Measured properties

Experiments find that KAsO3 (β) has a unit cell of a = 14.092 Å, b = 13.099 Å, c = 8.891 Å.

Experiment gives In7Pt3 (Im-3m, Ir3Ge7 type) a unit cell of a = 9.432 Å.

Experiments find that H3PO3 (orthorhombic) has a unit cell of a = 7.27 Å.

Experiment gives Cs2TmCl5 (powder, Cs2DyCl5 type) a unit cell of a = 15.177 Å, b = 9.481 Å, c = 7.418 Å.

Experiment gives TiFeH1.9 (monoclinic) a unit cell of a = 4.704 Å, b = 2.83 Å, c = 4.704 Å.

Experiment gives KAu(CN)4(H2O) a unit cell of a = 6.65 Å, b = 7.12 Å, c = 17.35 Å.

Experiments find that LiAlO2 (β, orthorhombic) has a unit cell of a = 5.28 Å, b = 6.3 Å, c = 4.9 Å.

Experiment gives Ba2P7Cl (monoclinic) a unit cell of a = 11.726 Å, b = 6.829 Å, c = 6.337 Å.

Experiments find that UCo2 (Fd-3m, C15) has a unit cell of a = 6.978 Å.

Experiments find that SiC (10H3 (chchh stacking)) has a unit cell of a = 3.079 Å.

Experiments find that CaZn13 (Fm-3c, NaZn13 type) has a unit cell of a = 12.15 Å.

Experiment gives Ho3Si1.25S7 (hexagonal) a unit cell of a = 9.731 Å, c = 5.7 Å.

Experiment gives Al(OH)3 (bayerite, simple hexagonal cell, limited data) a unit cell of a = 5.047 Å, c = 4.73 Å.

Experiments find that Nb0.71N0.29 (β, hexagonal) has a unit cell of a = 3.056 Å, c = 4.956 Å.

Experiment gives NaAlSi3O8 (low albite) a unit cell of a = 8.142 Å, b = 12.785 Å, c = 7.159 Å.

Experiments find that Tl2Ba2Ca3Cu4O12 (I4/mmm, Tl2234) has a unit cell of a = 3.852 Å, c = 42 Å.

Experiment gives Pr(OH)2Cl (1s monoclinic) a unit cell of a = 6.243 Å.

Experiments find that CdGd2Se4 (I-43d, Th3P4 type) has a unit cell of a = 8.86 Å.

Experiment gives Mg2Hg2SF6 (cubic) a unit cell of a = 10.697 Å.

Experiments find that Ba7Nb3.96Mo1.04O20.02 (P-3m1, powder, 7H polytype, hydrated, 298 K) has a unit cell of a = 5.864 Å, c = 16.539 Å.

Experiment gives Mn0.26Cr0.74I2 (CrI2(I) type, monoclinic) a unit cell of a = 7.441 Å, b = 3.978 Å, c = 7.448 Å.

Experiments find that Ni3GaSb (ε, hexagonal) has a unit cell of c = 5.09 Å.

Experiments find that InPu3 (Pm-3m, ordered Cu3Au type) has a unit cell of a = 4.702 Å.

Experiments find that Y3Co4Ge13 (Y3Co4Ge13 type) has a unit cell of a = 8.769 Å.